It takes 1.95 eV to lift an electron across the band gap of Na8Mn2(Ge2Se6)2. The band gap of MnB is 0 eV, as it is metallic.